Reported measurements

formula	bulk modulus (measured) [GPa]
Au (298 K)	166
Nb	171